Measured properties

As measured, GaAs (donor, for Si) is found to have a defect level below the conduction band of 5.84 meV.
As measured, GaP (donor, P site, optical, for Te) is found to have a defect level below the conduction band of 96.2 meV.
As measured, Si (donor, 1S ground state, lowest valley-orbit level, for P) is found to have a defect level below the conduction band of 45.5 meV.
As measured, Ge (neutral donor, ionization energy, for Sb) is found to have a defect level below the conduction band of 10.19 meV.
As measured, GaN (film, donor, N site, at donor concentration 1e18 cm-3, for O) is found to have a defect level below the conduction band of 29 meV.
As measured, SiC (P63mc, 4H, donor, hexagonal site h, for N) is found to have a defect level below the conduction band of 50 meV.
GaN (donor, approximate activation energy in doped layers, for Si) was studied experimentally, and its defect level below the conduction band equals 15 meV.
GaN (shallow donor, Ga site, approximate, for Si) was studied experimentally, and its defect level below the conduction band equals 30 meV.
Ge (D- state, binding of second electron to neutral donor, for Sb, 1 K) was studied experimentally, and its defect level below the conduction band equals 0.95 meV.
Si (donor, n-type, about 1.1e15 cm-3 P, neutron-transmutation doped and laser annealed, for P) was studied experimentally, and its defect level below the conduction band equals 43 meV.
As measured, Si (double donor, first donor level (0/+), optical ionization, for S) is found to have a defect level below the conduction band of 318 meV.
Hg0.69Cd0.31Te (donor, approximate, from fit to absorption spectrum, for Fe, 300 K) was studied experimentally, and its defect level below the conduction band equals 80 meV.